In the laboratory, GaP (acceptor, P site, for Si) shows a defect level above the valence band of 0.203 eV. In the laboratory, Si (donor, (0/+) transition, for C interstitial) shows a defect level above the valence band of 0.28 eV. According to lab measurements, GaAs (double donor, upper of two levels, for EL2 defect (As antisite complex)) has a defect level above the valence band of 0.75 eV. According to lab measurements, Ge (acceptor, first ionization level, for Cu) has a defect level above the valence band of 0.04 eV. According to lab measurements, CdSe (acceptor, Cd site, for Cu) has a defect level above the valence band of 0.64 eV. According to lab measurements, GaP (acceptor, neutral to singly ionized (0/-), substitutional Ga site, for Ni) has a defect level above the valence band of 0.5 eV. According to lab measurements, ZrO2 (film, nanocrystalline film, for O vacancy, 298 K) has a defect level above the valence band of 4.2 eV. In the laboratory, Si (diffused Fe, level depends on quenching rate, for Fe) shows a defect level above the valence band of 0.43 eV. In the laboratory, GaN (acceptor, Mn3+/2+ level, lattice relaxation included, for Mn) shows a defect level above the valence band of 1.8 eV. In the laboratory, Si (ion-implanted impurity, for Pb) shows a defect level above the valence band of 0.37 eV. In the laboratory, Si (+/0 transition, 3 MeV proton irradiated, for divacancy) shows a defect level above the valence band of 0.154 eV. According to lab measurements, Si (level H132, fast-diffusing, for Hf) has a defect level above the valence band of 0.26 eV. In the laboratory, Hg0.61Cd0.39Te (hole trap related to Cu, p-type, for Cu) shows a defect level above the valence band of 0.07 eV. In the laboratory, Si (acceptor, first level (Zn-), for Zn) shows a defect level above the valence band of 0.31 eV. According to lab measurements, Si (deep level, depends on quenching rate, for Fe) has a defect level above the valence band of 0.43 eV. According to lab measurements, GaAs (acceptor, first of two levels, for Li) has a defect level above the valence band of 0.023 eV. In the laboratory, Ga2O3 (β, hole emission, after 20 MeV proton irradiation, for Ga vacancy) shows a defect level above the valence band of 1.3 eV. In the laboratory, GaN (wurtzite, deep acceptor, for C) shows a defect level above the valence band of 0.84 eV. In the laboratory, Si (interstitial iron-boron acceptor pair, for Fe-B pair) shows a defect level above the valence band of 0.1 eV. In the laboratory, SiC (P63mc, 6H, acceptor, one of several levels listed, for Ga) shows a defect level above the valence band of 0.317 eV. According to lab measurements, Si (acceptor, atomic configuration uncertain, for Ni) has a defect level above the valence band of 0.21 eV. In the laboratory, Si (substitutional, for Cu) shows a defect level above the valence band of 0.41 eV. According to lab measurements, Si (bistable defect, other configuration, for interstitial Cu-substitutional Au pair) has a defect level above the valence band of 0.32 eV. According to lab measurements, InP (acceptor, Fe3+/Fe2+, for Fe) has a defect level above the valence band of 0.785 eV.